As measured, Cs8Sn44 (type-I clathrate, 298 K) is found to have a thermal conductivity of 0.01 W/(cm K).
GaAs (high resistivity, typical value) was studied experimentally, and its thermal conductivity equals 0.46 W/(cm K).
As measured, SrTiO3 (ceramic, sintered, 433.2 K) is found to have a thermal conductivity of 0.05 W/(cm K).
SiO2 (amorphous, at 273 or 293 K) was studied experimentally, and its thermal conductivity equals 0.014 W/(cm K).
MgO (ceramic, periclase, 298 K) was studied experimentally, and its thermal conductivity equals 0.368 W/(cm K).
Au (at 273 or 293 K) was studied experimentally, and its thermal conductivity equals 3.1 W/(cm K).
Pb (298.2 K) was studied experimentally, and its thermal conductivity equals 0.353 W/(cm K).
As measured, SiO2 (amorphous, 298 K) is found to have a thermal conductivity of 0.014 W/(cm K).
AlN (ceramic, 473 K) was studied experimentally, and its thermal conductivity equals 0.301 W/(cm K).
CdSe was studied experimentally, and its thermal conductivity equals 0.07 W/(cm K).
RbI (Fm-3m, rocksalt, 298 K) was studied experimentally, and its thermal conductivity equals 0.023 W/(cm K).
As measured, InAs (cubic, 300 K) is found to have a thermal conductivity of 0.27 W/(cm K).
As measured, Hg (solid, solid mercury, along a) is found to have a thermal conductivity of 0.29 W/(cm K).
As measured, Bi2S3 is found to have a thermal conductivity of 0.021 W/(cm K).
As measured, Ti (500 K) is found to have a thermal conductivity of 0.2 W/(cm K).
As measured, SiC (P63mc, 6H, doped substrate, about 5e18 cm-3) is found to have a thermal conductivity of 3 W/(cm K).